Measured properties

| formula | Néel temperature [K], measured |
|---|---|
| LaMn6Al6 (R-3m, Th2Zn17 type) | 4 |
| Nd2Sn2O7 | 0.91 |
| YMnO3 (hexagonal, approximate) | 80 |
| Tb1.2Mo6S8 (rhombohedral) | 1 |
| CePdSn (Pnma, TiNiSi type) | 7.5 |
| CeZn11 | 2 |
| Cr1.2Al0.8O3 | 188 |
| (N2H5)2Co(SO4)2 | 1.6 |
| DyNi2Si2 | 6 |
| VOCl (Pmmn, orthorhombic) | 80.5 |
| MnSb2O6 (powder, metastable trigonal P31m, weak magnetic field, approximate) | 8.1 |
| CeS | 8.3 |
| LaMnO3 (perovskite, approximate) | 140 |
| Fe2As | 350 |
| RbMnF3 | 82.6 |
| NiO (fcc cation lattice) | 525 |
| CeTe (Fm-3m, NaCl type) | 2.2 |
| MnGa2O4 | 33 |
| KMnF4(H2O) | 8.3 |
| GdPdSb (P63/mmc, CaIn2 type) | 17 |
| GdAg (Pm-3m, CsCl type) | 150 |
| Pr0.7Ca0.3MnO3 | 170 |
| MnF3 (powder) | 43 |
| GdAg | 150 |
| LaMnO3 (final anneal in vacuum at 1500 C) | 140 |
| CePdIn (P-62m, ZrNiAl type) | 1.7 |
| Fe0.870O (wüstite, quenched, nonstoichiometric) | 198 |
| CuClLaTa2O7 (P4/mmm) | 7 |
| Fe1.14Te | 65 |
| ZnFe2O4 (Fd-3m, normal spinel, approximate, bulk stable phase) | 10 |
| Cr0.996Si0.004 | 277 |
| Mn2SiO4 (tephroite) | 50 |